Experimental results

compound	heat capacity (experimental) [J/(mol K)]
Sc2O3 (Ia-3, Mn2O3 type, 298 K)	94
Fe (polycrystal, mean, 99.9+% ingot iron, 273 to 373 K)	25
NaOH (α, 298 K)	60
Te (293 K)	26
MnCl2 (298 K)	74
Lu (hexagonal, 298 K)	27
CaSO4 (298.15 K)	100
Ce (Fm-3m, γ (fcc))	27
CuBr	55
Ca (Fm-3m, fcc, 298 K)	26
KH (298 K)	38
Cd (pure, mean over range, 291 to 372 K)	26
Ru (298 K)	23
Th (298 K)	27
AlOCl (298 K)	57
B (298 K)	12
Zn	26
BaCO3 (α, witherite, 298 K)	88
InAs (F-43m, zincblende, 298 K)	48
ThCl4 (298 K)	121
Pb (chemical lead, 298 K)	27
As (black crystalline, 293 K)	26
Ag2CO3 (298 K)	112
CdTe (298.15 K)	50
Cr3C2 (ceramic, 293 K)	100
NaOCN (298 K)	87
Co (mean over the temperature range, 282 to 370 K)	26
RbI (fcc, 298 K)	53
NH4Al(SO4)2(H2O)12 (298.15 K)	683
CdGeAs2 (chalcopyrite)	96
C (graphite, 293 K)	8.3
SnS (298 K)	45